{"formula": "KNO2 (VII, monoclinic, 173 K)", "source": "experimental", "monoclinic angle β [°]": 112}
{"formula": "CaMgSi2O6 (diopside, synthetic end-member)", "source": "experimental", "monoclinic angle β [°]": 105.83}
{"formula": "CsEu(NH2)3 (distorted perovskite)", "source": "experimental", "monoclinic angle β [°]": 106.37}
{"formula": "NaCa2Mg5(AlSi7O22)F2 (fluor-edenite, tremolite type)", "source": "experimental", "monoclinic angle β [°]": 104.83}
{"formula": "ThC2 (Cg, monoclinic)", "source": "experimental", "monoclinic angle β [°]": 104}
{"formula": "K2Hg3Ge2S8 (β, monoclinic)", "source": "experimental", "monoclinic angle β [°]": 94.637}
{"formula": "CuAlGe4S10 (monoclinic, 150 K)", "source": "experimental", "monoclinic angle β [°]": 119.52}
{"formula": "MgAlPO5 (α, monoclinic, 298 K)", "source": "experimental", "monoclinic angle β [°]": 98.34}
{"formula": "CaB2O2(OH)4 (vimsite)", "source": "experimental", "monoclinic angle β [°]": 92}
{"formula": "KPb(UO2)7O5(OH)7(H2O)8 (gauthierite)", "source": "experimental", "monoclinic angle β [°]": 103.71}
{"formula": "Hg3S2UCl6", "source": "experimental", "monoclinic angle β [°]": 91.339}
{"formula": "Ni3(PO4)2 (sarcopside)", "source": "experimental", "monoclinic angle β [°]": 91.22}
{"formula": "UIr (PbBi type, monoclinic)", "source": "experimental", "monoclinic angle β [°]": 98.9}
{"formula": "(NH4)2Zn(SO4)2(H2O)6 (Tutton salt)", "source": "experimental", "monoclinic angle β [°]": 106.8}
{"formula": "Na2HPO4(H2O)7 (P21/n setting with c > a)", "source": "experimental", "monoclinic angle β [°]": 95.61}
{"formula": "SrS2O3(H2O)5 (monoclinic)", "source": "experimental", "monoclinic angle β [°]": 107.53}
{"formula": "LaCu6 (monoclinic, low-temperature phase, below about 500 K)", "source": "experimental", "monoclinic angle β [°]": 91.4}
{"formula": "CdHo4S7 (monoclinic)", "source": "experimental", "monoclinic angle β [°]": 105.6}
{"formula": "Ca2(Mg4.6Al1.4)(Si2.5Al5.5)O20(OH)4 (xanthophyllite)", "source": "experimental", "monoclinic angle β [°]": 100}
{"formula": "CaAl2Si4O12(H2O)4 (laumontite)", "source": "experimental", "monoclinic angle β [°]": 112}
{"formula": "Ca2FeB2Si2O10 (homilite, natural mineral, Fe0.90Mn0.03, slight OH)", "source": "experimental", "monoclinic angle β [°]": 90.61}
{"formula": "Al2Si2O5(OH)4 (dickite)", "source": "experimental", "monoclinic angle β [°]": 96.73}
{"formula": "MnHP2O7", "source": "experimental", "monoclinic angle β [°]": 100.92}
{"formula": "Rb3In(PO4)2", "source": "experimental", "monoclinic angle β [°]": 90.3}
{"formula": "NaCr(SiO3)2 (ureyite (pyroxene))", "source": "experimental", "monoclinic angle β [°]": 107.6}
{"formula": "MgCO3(H2O)5 (monoclinic)", "source": "experimental", "monoclinic angle β [°]": 101.75}
{"formula": "LiY(PO3)4 (298 K)", "source": "experimental", "monoclinic angle β [°]": 125.98}
{"formula": "Ca2SiO4 (β, P2_1/n setting, no stabilizer)", "source": "experimental", "monoclinic angle β [°]": 94.59}
{"formula": "MgBr2(H2O)6 (monoclinic)", "source": "experimental", "monoclinic angle β [°]": 93.57}
{"formula": "Sm2O3 (B-type)", "source": "experimental", "monoclinic angle β [°]": 99.99}
{"formula": "NaCa2Fe5Al2Si6O22(OH)2 (hastingsite, 298 K)", "source": "experimental", "monoclinic angle β [°]": 105}
{"formula": "Sm2O3 (B-type)", "source": "experimental", "monoclinic angle β [°]": 99.5}